| compound | elastic constant C11 [GPa], experimental |
|---|---|
| KI (293 K) | 26.7 |
| RbCl | 36.45 |